Experimental results

Measurements on Ge (film, nominal value) yield a refractive index of 4. By experiment, one obtains for Be2SiO4 (at 589 nm, phenacite, single listed value) a refractive index of 1.6. Measurements on RbH2PO4 (at 1000 nm, in the basal plane) yield a refractive index of 1.5. By experiment, one obtains for Nd2(SO4)3(H2O)8 (at 589 nm, monoclinic, greatest principal value) a refractive index of 1.6.